As measured, BaTiO3 (film, Ce-doped) is found to have an optical gap of 3.48 eV.
MoS4 (amorphous, film, S/Mo ratio approximately 4, pulsed laser deposited, Tauc plot) was studied experimentally, and its optical gap equals 1.55 eV.
NaTaO3 (powder, perovskite, microspheres) was studied experimentally, and its optical gap equals 4.0 eV.
As measured, In2O3 (film, direct, sputtered film, ellipsometry) is found to have an optical gap of 3.3 eV.
P (black phosphorus structure (orthorhombic), infrared absorption spectroscopy) was studied experimentally, and its optical gap equals 0.33 eV.
As measured, ZnO (direct transition, doped with 3 mol% Ga, UV-Vis absorption edge) is found to have an optical gap of 3.13 eV.
As measured, ZnO (film, undoped, direct allowed, average of several analyses, optical absorption) is found to have an optical gap of 3.26 eV.
As measured, C0.92H0.08 (amorphous, film, a-C:H, r.f. plasma from benzene, 150 V bias, sp3/sp2 0.3) is found to have an optical gap of 1.6 eV.
As measured, SnO2 (P42/mnm, film, rutile, direct, pulsed laser deposited on glass, minor SnO in 450 C film, Tauc plot) is found to have an optical gap of 3.54 eV.
As measured, ZrO2 (threshold of strong absorption; weak defect absorption extends lower, VUV spectroscopic ellipsometry) is found to have an optical gap of 5.6 eV.
ZnO (film, doped with 9 at.% Al (nominal), annealed at 400 C, UV absorption spectra) was studied experimentally, and its optical gap equals 3.08 eV.
As measured, ZnTe (film, approximate photocurrent edge in ZnTe/ZnTeO solar cell, external quantum efficiency) is found to have an optical gap of 2.26 eV.
As measured, In2S3 (film, β, Sn-doped, Sn:In molar ratio 0.25%, direct-gap Tauc fit, Tauc plot) is found to have an optical gap of 2.71 eV.
As measured, Ge0.07GaN (P63mc, film, 3.2e+15 carriers per cm³, wurtzite, direct, n-type, sputtered at 90 W, N-deficient, UV-Vis Tauc plot, 298 K) is found to have an optical gap of 3.14 eV.
As measured, Ta2O5 (amorphous, film, Tauc-Lorentz gap, sputtered at 7.5 W/cm2, 0.3 Pa, O2 0.15, spectroscopic ellipsometry) is found to have an optical gap of 4.07 eV.
GeSe2 (amorphous, film, evaporated, as-deposited, Tauc plot) was studied experimentally, and its optical gap equals 2.07 eV.